Values from experiment

As measured, Na2HPO4 (298 K) is found to have a heat capacity of 135 J/(mol K).
As measured, Ce is found to have a heat capacity of 26 J/(mol K).
Na2HPO4(H2O)12 was studied experimentally, and its heat capacity equals 554 J/(mol K).
As measured, Be (P63/mmc, hcp, 298 K) is found to have a heat capacity of 16 J/(mol K).
In (I4/mmm, tetragonal, In type, 298 K) was studied experimentally, and its heat capacity equals 27 J/(mol K).
K2CO3 was studied experimentally, and its heat capacity equals 125 J/(mol K).
As measured, CaSiO3 (α, 298 K) is found to have a heat capacity of 85 J/(mol K).
As measured, Fe3O4 (magnetite, mean over temperature range, 273 to 373 K) is found to have a heat capacity of 151 J/(mol K).